Reported measurements

Ti0.542W0.458C (solid solution) was studied experimentally, and its density equals 9.96 g/cm³.

Pb2Bi2S5 (cosalite, calculated from lattice parameters) was studied experimentally, and its density equals 7.17 g/cm³.

BeAl2O4 (Pnma, chrysoberyl) was studied experimentally, and its density equals 3.8 g/cm³.

As measured, C60 (Immm, polycrystal, 3D-polymerized body-centred orthorhombic, phase A, quenched from 13 GPa, 820 K) is found to have a density of 2.48 g/cm³.

As measured, SiO2 (amorphous, glass from melted quartz) is found to have a density of 2.19 g/cm³.

K was studied experimentally, and its density equals 0.858 g/cm³.

Li2TiO3 (cubic) was studied experimentally, and its density equals 3.42 g/cm³.

K2NaAlF6 (Fm-3m, elpasolite, calculated from X-ray cell) was studied experimentally, and its density equals 3.002 g/cm³.